[measured] U (polycrystal, γ, for Nb, 1063 to 1376 K): activation energy of diffusion = 166 kJ/mol
[measured] SiO2 (amorphous, fused silica, diffusion of water, for H2O): activation energy of diffusion = 70 kJ/mol
[measured] Nb (bcc, for C): activation energy of diffusion = 159 kJ/mol
[measured] Fe (Fm-3m, polycrystal, γ, for U, 1223 to 1348 K): activation energy of diffusion = 133.2 kJ/mol
[measured] Zn (for Cu, in the basal plane, 611 to 688 K): activation energy of diffusion = 125 kJ/mol
[measured] Al (for Zr, 804 to 922 K): activation energy of diffusion = 289.3 kJ/mol
[measured] Fe (Fm-3m, polycrystal, γ, for Hf, 1438 to 1593 K): activation energy of diffusion = 473.1 kJ/mol
[measured] Al (for H): activation energy of diffusion = 45 kJ/mol
[measured] Ni (for Co, 1335 to 1696 K): activation energy of diffusion = 285.1 kJ/mol
[measured] Ta (Im-3m, bcc, for Ta): activation energy of diffusion = 424 kJ/mol
[measured] Fe71.4Co28.6 (polycrystal, fcc, for Co, 1333 to 1583 K): activation energy of diffusion = 266.3 kJ/mol
[measured] Co (for Ni, 1463 to 1573 K): activation energy of diffusion = 260 kJ/mol
[measured] CsCl (for Cl): activation energy of diffusion = 122 kJ/mol
[measured] Ti (α, for Ni, in the basal plane, 877 to 1100 K): activation energy of diffusion = 137.2 kJ/mol
[measured] Ni (for W): activation energy of diffusion = 299 kJ/mol
[measured] Au0.51Zn0.49 (β', ordered, for Au, 701 to 923 K): activation energy of diffusion = 133.6 kJ/mol
[measured] Co0.938Ni0.062 (polycrystal, contains 0.1-0.2 Mg, for Co, 1483 to 1643 K): activation energy of diffusion = 305.2 kJ/mol
[measured] Mo0.8Nb0.2 (chemical interdiffusion, for Mo, 1673 to 2648 K): activation energy of diffusion = 345.4 kJ/mol
[measured] Mo (high-energy term of two-exponential fit, for Mo, 1363 to 2723 K): activation energy of diffusion = 549.3 kJ/mol
[measured] TiAl (P4/mmm, L1_0, for Cr): activation energy of diffusion = 332 kJ/mol
[measured] NiAl (Pm-3m, B2, for Ni, 1050 to 1500 K): activation energy of diffusion = 290 kJ/mol
[measured] Cu0.798Sn0.202 (polycrystal, for Sn, 897 to 1003 K): activation energy of diffusion = 107 kJ/mol
[measured] Fe (Fm-3m, γ (fcc), for B): activation energy of diffusion = 88 kJ/mol
[measured] NaCl (for Pb, 600 to 800 K): activation energy of diffusion = 94.5 kJ/mol
[measured] NiCr2O4 (polycrystal, for O, 1473 to 1823 K): activation energy of diffusion = 273.4 kJ/mol
[measured] SiO2 (quartz, for Al, along c): activation energy of diffusion = 209 kJ/mol
[measured] Ce0.6Y0.4O1.8 (Fm-3m, fluorite, for O): activation energy of diffusion = 89 kJ/mol
[measured] Si (polycrystal, substitutional dopant, for Ga): activation energy of diffusion = 312.6 kJ/mol
[measured] TiO2 (for Ti): activation energy of diffusion = 276 kJ/mol
[measured] Ni (for H, 220 to 631 K): activation energy of diffusion = 39.4 kJ/mol
[measured] Fe (α, bcc, for Fe, 1067 to 1168 K): activation energy of diffusion = 281.6 kJ/mol
[measured] CdO (for O, 903 to 1123 K): activation energy of diffusion = 386 kJ/mol